Measurements on Sb (R-3m, rhombohedral, 0 K) yield a Debye temperature of 211 K.

Measurements on GeO2 (amorphous, low-temperature limit) yield a Debye temperature of 309 K.